Experimental results

[lab-measured] NaNO2 (B1 LO, asymmetric stretch, 298 K): highest zone-centre phonon = 1368 cm⁻¹
[lab-measured] AgGaS2 (I-42d, chalcopyrite, B2 LO mode): highest zone-centre phonon = 399 cm⁻¹
[lab-measured] Rb6C60 (film, highest Raman-active mode): highest zone-centre phonon = 1483.5 cm⁻¹
[lab-measured] TbPO4 (I41/amd, zircon, highest Raman-active mode, B1g internal; 11 of 12 expected Raman modes observed, 298 K): highest zone-centre phonon = 1049 cm⁻¹
[lab-measured] MgWO4 (P2/c, wolframite, highest Raman-active mode, Ag; infrared modes not listed, 298 K): highest zone-centre phonon = 916.8 cm⁻¹
[lab-measured] Si (Fd-3m, diamond): highest zone-centre phonon = 520 cm⁻¹
[lab-measured] SiO2 (α-quartz, A2 LO mode): highest zone-centre phonon = 1240 cm⁻¹
[lab-measured] GaSe (P-6m2, ε, A1' mode, 298 K): highest zone-centre phonon = 308.6 cm⁻¹
[lab-measured] RbMnF3 (Pm-3m, cubic perovskite, LO mode, 300 K): highest zone-centre phonon = 456 cm⁻¹
[lab-measured] NH4Cl (P-43m, δ (ordered CsCl type), F2 internal N-H stretching mode, temperature approximate, 180 K): highest zone-centre phonon = 3126 cm⁻¹
[lab-measured] Cu3PS4 (A' mode, 298 K): highest zone-centre phonon = 539 cm⁻¹
[lab-measured] TbB6 (Pm-3m, A1g mode): highest zone-centre phonon = 1298 cm⁻¹